## HoAl3 (for Ho)
Measured results
effective paramagnetic moment: 11 μB